Fe3C (cementite) | experimental | unit cell a = 4.52 Å, b = 5.07 Å, c = 6.74 Å
Pb2Cu5(UO2)2(SeO3)6(OH)6(H2O)2 (demesmaekerite) | experimental | unit cell a = 11.955 Å
NaCa2NaNb4O13 (Dion-Jacobson) | experimental | unit cell a = 3.885 Å, b = 3.884 Å, c = 36.15 Å
Li2S (Fm-3m, fluorite) | experimental | unit cell a = 5.71 Å
Na2S (fluorite-type cubic) | experimental | unit cell a = 6.537 Å
CuHgSBr (orthorhombic, 298 K) | experimental | unit cell a = 10.045 Å, b = 18.32 Å, c = 4.128 Å
CePO4(H2O)0.5 (P6222, hexagonal) | experimental | unit cell a = 7.055 Å, c = 6.439 Å
KMnY3F12 (tetragonal) | experimental | unit cell a = 8.137 Å, c = 11.548 Å
Ni3Pb2S2 (rhombohedral (shandite)) | experimental | unit cell c = 13.626 Å
Nd2O2SO4 (powder, orthorhombic) | experimental | unit cell c = 13.36 Å
P4N4Cl8 (cyclic tetramer) | experimental | unit cell a = 10.82 Å, c = 5.95 Å
CaSmTh(AsO4)3 (I41/amd, xenotime-related) | experimental | unit cell a = 7.175 Å, c = 6.409 Å
Mg2BN2Br (powder, monoclinic) | experimental | unit cell a = 9.151 Å, b = 6.621 Å, c = 6.476 Å
Mg1.05Fe1.9V0.05O4 (Fd-3m, spinel, quenched from 850 C) | experimental | unit cell a = 8.385 Å
Al2O3 (film, γ' (cubic), crystalline phase in plasma-anodized film) | experimental | unit cell a = 3.95 Å
CsWCl6 | experimental | unit cell a = 12.097 Å, b = 6.327 Å, c = 15.3 Å
Cr3B7O13I (F-43c, cubic boracite) | experimental | unit cell a = 12.214 Å
Pb2NiWO6 (Fm-3m, cubic form) | experimental | unit cell a = 7.977 Å
DyCoO3 (orthorhombic, Pbnm setting) | experimental | unit cell a = 5.17 Å, b = 5.41 Å, c = 7.397 Å
PtO2 | experimental | unit cell a = 3.08 Å, c = 4.19 Å
W2C (P-31m, powder, ε-Fe2N type) | experimental | unit cell a = 5.19 Å, c = 4.724 Å
ZnGa2Te4 (I-4, defect chalcopyrite, structure assignment uncertain, 298 K) | experimental | unit cell a = 5.937 Å, c = 11.87 Å
Ca6Al2(CO3)3(OH)12(H2O)26 (ettringite type (AFt)) | experimental | unit cell a = 10.834 Å, c = 21.25 Å
(UO2)0.926(CaO)0.074 (ceramic) | experimental | unit cell a = 5.452 Å